Laboratory data

formula	density (experimental) [kg/m³]
Ir (at STP)	22420
Be2Y2SiO7 (P-421m)	4280
Cl (solid, 113 K)	2030
Fe (Armco iron)	7890